Reported measurements

When Sn (white, mean over the range, 273 to 373 K) is measured, the heat capacity is 27.3 J/(mol K).
Researchers measured FeBr2 (298 K) and found that its heat capacity is 80.2 J/(mol K).
When WO3 (298 K) is measured, the heat capacity is 73.9 J/(mol K).
When Hf (hexagonal, 298 K) is measured, the heat capacity is 25.69 J/(mol K).
Researchers measured Ca2Mg5Si8O22(OH)2 (tremolite, 298 K) and found that its heat capacity is 713 J/(mol K).
When Ti2O3 (s-A (low-temperature), 298 K) is measured, the heat capacity is 96.14 J/(mol K).
When SnS2 (298.15 K) is measured, the heat capacity is 70.1 J/(mol K).
When CaF2 (polycrystal, Irtran 3) is measured, the heat capacity is 66.6 J/(mol K).
When KClO4 (Pnma, orthorhombic, 298 K) is measured, the heat capacity is 112.4 J/(mol K).
When Pu (α, 298 K) is measured, the heat capacity is 31.2 J/(mol K).
When Ti (polycrystal, 99.9% purity) is measured, the heat capacity is 25 J/(mol K).
Researchers measured TiC (Fm-3m, ceramic, NaCl type, 293 K) and found that its heat capacity is 33.66 J/(mol K).
Researchers measured Gd (near ferromagnetic transition, 298 K) and found that its heat capacity is 37 J/(mol K).
Researchers measured Pb (mean over 0-100 C, 273 to 373 K) and found that its heat capacity is 26.7 J/(mol K).
When AlP (F-43m, zincblende) is measured, the heat capacity is 42.2 J/(mol K).
Researchers measured Cu0.58Ni0.42 (273 K) and found that its heat capacity is 25.75 J/(mol K).
Researchers measured Fe (300 K) and found that its heat capacity is 25.3 J/(mol K).
Researchers measured MoO3 (298 K) and found that its heat capacity is 74 J/(mol K).
Researchers measured RbCl (283 K) and found that its heat capacity is 50.6 J/(mol K).
When Rb (Im-3m, bcc, 298 K) is measured, the heat capacity is 30.44 J/(mol K).
When MgSiO3 (perovskite (orthorhombic), 298 K) is measured, the heat capacity is 79.88 J/(mol K).
When B4C (298 K) is measured, the heat capacity is 53.5 J/(mol K).
Researchers measured Ag2Te (298 K) and found that its heat capacity is 87.5 J/(mol K).
When ThO2 (298 K) is measured, the heat capacity is 67.5 J/(mol K).
Researchers measured Mg2SiO4 (forsterite, 300 K) and found that its heat capacity is 117.9 J/(mol K).
When Nd (298 K) is measured, the heat capacity is 29.6 J/(mol K).
When P (red, mean over range, 288 to 371 K) is measured, the heat capacity is 22 J/(mol K).
When CaF2 (fluorspar, 303 K) is measured, the heat capacity is 68.7 J/(mol K).
When Y3Al5O12 (Ia-3d, garnet, Yb-doped) is measured, the heat capacity is 350 J/(mol K).
When Pb (normal state, 300 K) is measured, the heat capacity is 26.96 J/(mol K).
When Pr (298 K) is measured, the heat capacity is 26.8 J/(mol K).
Researchers measured MgTi2O5 (298 K) and found that its heat capacity is 146.86 J/(mol K).